I (3s1/2, for I) by measurement -> core-level binding energy 1072 eV
FeOOH (goethite, Fe 2p3/2, for Fe) by measurement -> core-level binding energy 711 eV
Ni(OH)2 (1s, for O) by measurement -> core-level binding energy 531.95 eV
W (5p1/2, for W) by measurement -> core-level binding energy 47 eV
TaC0.96 (disordered, 1s, for C) by measurement -> core-level binding energy 283.05 eV
Zn (3p, for Zn) by measurement -> core-level binding energy 87 eV
Al (film, Al 2p, metallic component in oxidised AlN film, for Al) by measurement -> core-level binding energy 72.4 eV
Pb (4f7/2, metallic component, after Ar+ etching, for Pb) by measurement -> core-level binding energy 136.8 eV
TiS2 (amorphous, film, 2p3/2, for Ti) by measurement -> core-level binding energy 457.1 eV
Se (3d5/2, relative to valence band top, for Se) by measurement -> core-level binding energy 54.64 eV
Sn (4s, for Sn) by measurement -> core-level binding energy 137.1 eV
Ag (3s, for Ag) by measurement -> core-level binding energy 718.7 eV
SiO2 (1s, referenced to adventitious C 1s at 284.9 eV, for O) by measurement -> core-level binding energy 532.9 eV
CsBr (3d3/2, for Cs) by measurement -> core-level binding energy 738 eV
LiNi0.78Co0.1Mn0.1Cr0.02O2 (2p3/2, second fitted Cr6+ component, C 1s = 284.6 eV, for Cr) by measurement -> core-level binding energy 579.4 eV
NiOOH (γ, 2p1/2, for Ni) by measurement -> core-level binding energy 873.2 eV
NiO (Ni 2p3/2, for Ni) by measurement -> core-level binding energy 853.6 eV
LiI (3p3/2, for I) by measurement -> core-level binding energy 874.8 eV
Cu (3s, for Cu) by measurement -> core-level binding energy 122.4 eV
Bi2MoO6 (3d5/2, Mo6+, for Mo) by measurement -> core-level binding energy 232.2 eV
PbI2 (powder, 4f7/2, for Pb) by measurement -> core-level binding energy 139.02 eV
DyMn0.5Fe0.5O3 (Pnma, powder, orthorhombic perovskite, 2p1/2, C 1s at 284.6 eV, for Mn) by measurement -> core-level binding energy 653.6 eV
Ho (4p1/2, for Ho) by measurement -> core-level binding energy 345.5 eV
ZrO2 (O 1s, average of database entries, for O) by measurement -> core-level binding energy 530.7 eV
Ti (2s, for Ti) by measurement -> core-level binding energy 561.4 eV
Ni (Ni 2p3/2, for Ni) by measurement -> core-level binding energy 852.8 eV
Si (2p1/2, C 1s reference 284.6 eV, for Si) by measurement -> core-level binding energy 99.6 eV
PbS (galena, S 2p (fused 2p3/2,1/2 line), sulfide component, naturally weathered surface, for S) by measurement -> core-level binding energy 160.4 eV
Cr2O3 (film, 2p3/2, passive film on stainless steel, for Cr) by measurement -> core-level binding energy 576 eV
K4GeMo12O40 (O 1s, relative to C 1s = 285.0 eV, for O) by measurement -> core-level binding energy 531.04 eV
K2TiF6 (2p3/2, C 1s reference 284.8 eV, for Ti) by measurement -> core-level binding energy 462.1 eV
Ge (3d3/2, relative to valence band top, for Ge) by measurement -> core-level binding energy 29.9 eV